{"formula": "Sb2S3 (orthorhombic, along c)", "source": "experimental", "static permittivity": 180}
{"formula": "Te (constant strain, along c)", "source": "experimental", "static permittivity": 53}
{"formula": "Ba0.6Sr0.4TiO3 (film, 5 mol% Mg-doped, at 9.495 GHz, zero bias, on MgO(100))", "source": "experimental", "static permittivity": 362}
{"formula": "MgO (at 10-1000 GHz, 80 K)", "source": "experimental", "static permittivity": 9.6}
{"formula": "Pb5Ge3O11 (constant stress (unclamped), along c)", "source": "experimental", "static permittivity": 40}
{"formula": "InAs (300 K)", "source": "experimental", "static permittivity": 15.2}
{"formula": "Pb(Zn0.3333Nb0.6667)0.92Ti0.08O3 (perpendicular to [001] poling axis, constant stress, multidomain, in the basal plane, 298 K)", "source": "experimental", "static permittivity": 2900}
{"formula": "Nd0.5Li0.5TiO3 (ceramic, microwave frequency)", "source": "experimental", "static permittivity": 80}